formula, source, extinction coefficient
Be (at 633 nm), measured, 3.2
K (at 488 nm), measured, 1.2
"Rh (at 600 nm, bulk)", measured, 4.6
Fe (at 633 nm), measured, 3.3
Fe (at 10600 nm), measured, 32
"Ag (film, at 300 nm, 298 K)", measured, 0.8
PbS (at 83.77 nm), measured, 0.54
"SiO2 (at 8000 nm, quartz, in the basal plane)", measured, 0.14
"In (film, at 1600 nm, 295 K)", measured, 12
"Si (at 520 nm, phase in Al alloys)", measured, 0.04
LiF (at 60 nm), measured, 0.73
PbSe (at 124 nm), measured, 0.5
"Ag (film, at 2000 nm, chemically deposited)", measured, 14
ZnTe (at 488 nm), measured, 0.09
"Au (film, at 600 nm)", measured, 2.9
"SiO2 (at 7600 nm, quartz, along c)", measured, 0.034